Ba by measurement -> heat capacity 6.3 cal/(mol K)
B2O3 (298 K) by measurement -> heat capacity 15 cal/(mol K)
CuSiO3(H2O) (mean over range, 292 to 323 K) by measurement -> heat capacity 28.7 cal/(mol K)
Fe2O3 (298 K) by measurement -> heat capacity 24.91 cal/(mol K)
Ru (298.15 K) by measurement -> heat capacity 5.73 cal/(mol K)
Sb2S3 (300 K) by measurement -> heat capacity 28.2 cal/(mol K)
Gd (P63/mmc, hcp, 298 K) by measurement -> heat capacity 8.86 cal/(mol K)
TeCl4 (constant Cp fit from 298 K to melting point, 298 K) by measurement -> heat capacity 33.2 cal/(mol K)
Ni (about 99.4% Ni, 300 K) by measurement -> heat capacity 6.26 cal/(mol K)
Pt (293 K) by measurement -> heat capacity 6.1 cal/(mol K)
Rb (298 K) by measurement -> heat capacity 7.3 cal/(mol K)
ZnFe2O4 (Fd-3m, normal spinel, quenched sample, 298.15 K) by measurement -> heat capacity 34.17 cal/(mol K)
Am (298 K) by measurement -> heat capacity 5.97 cal/(mol K)
Sc (α, 298 K) by measurement -> heat capacity 6.111 cal/(mol K)
In (298.15 K) by measurement -> heat capacity 6.389 cal/(mol K)
Ni0.4872Se0.5128 (NiAs type, 298.15 K) by measurement -> heat capacity 6.154 cal/(mol K)
FeCl3 (298 K) by measurement -> heat capacity 22.8 cal/(mol K)
CaSiO3 (298 K) by measurement -> heat capacity 21 cal/(mol K)
SrCl2(H2O)1 (276 to 365 K) by measurement -> heat capacity 28.7 cal/(mol K)
CaC2 (α, 293 K) by measurement -> heat capacity 14.66 cal/(mol K)
Fe2SiO4 (α, 298 K) by measurement -> heat capacity 31.54 cal/(mol K)
Co (hcp) by measurement -> heat capacity 5.95 cal/(mol K)
NaCl (298 K) by measurement -> heat capacity 12 cal/(mol K)
CaO (298 K) by measurement -> heat capacity 10 cal/(mol K)